Measured properties

Researchers measured MgAl2O4 (Fd-3m, ceramic, spinel, 1273 K) and found that its Young's modulus is 210 GPa.

Researchers measured Ge (n-type, 0.166 ohm m, along [111]) and found that its Young's modulus is 155 GPa.

Researchers measured C (Fd-3m, film, diamond, polycrystalline film on silicon, average over thickness) and found that its Young's modulus is 940 GPa.

When Cu (polycrystal, oxygen-free copper, 99.95%) is measured, the Young's modulus is 117 GPa.

Researchers measured TaSi2 (ceramic, 1533 K) and found that its Young's modulus is 345 GPa.

When CaCO3 (R-3c, calcite, in the basal plane, 298 K) is measured, the Young's modulus is 88.19 GPa.

Researchers measured Si3N4 (ceramic, sintered, 296 K) and found that its Young's modulus is 275 GPa.

When SiO2 (amorphous, fused silica, 298 K) is measured, the Young's modulus is 72.4 GPa.

When BeO (isotropic value computed from single-crystal data, linear fit value at 0 C, 273 K) is measured, the Young's modulus is 386 GPa.

Researchers measured SiC (polycrystal, MEMS-scale sample) and found that its Young's modulus is 308 GPa.

When Al2O3 (ceramic, hot pressed) is measured, the Young's modulus is 365 GPa.

Researchers measured SiO2 (amorphous, silica glass, increases somewhat with strain, 293 K) and found that its Young's modulus is 73 GPa.

Researchers measured Al (99.5% purity) and found that its Young's modulus is 70.6 GPa.

When Ti0.907Mo0.093 (polycrystal, β (bcc), Ti-17Mo by mass, solution treated and quenched) is measured, the Young's modulus is 73 GPa.

When Si3N4 is measured, the Young's modulus is 306 GPa.

When Al2O3 (ceramic, 99.9% alumina, 298 K) is measured, the Young's modulus is 370 GPa.

Researchers measured Ta (annealed) and found that its Young's modulus is 186 GPa.

When Co is measured, the Young's modulus is 211 GPa.

When Al2O3 ((111) face, sapphire) is measured, the Young's modulus is 433 GPa.

Researchers measured Ti and found that its Young's modulus is 112.29 GPa.

When Dy2O3 (nonporous) is measured, the Young's modulus is 170 GPa.

When Al2O3 (sapphire, along fibre axis) is measured, the Young's modulus is 470 GPa.

When GaAs (F-43m) is measured, the Young's modulus is 116 GPa.

Researchers measured C (Fd-3m, diamond, natural diamond) and found that its Young's modulus is 1040 GPa.